Laboratory data

As measured, CuGaSe2 (at 6000 nm, tetragonal, along c) is found to have a refractive index of 2.7.

As measured, Mg(ClO4)2(H2O)6 (P6/mmm, white light, along c) is found to have a refractive index of 1.5.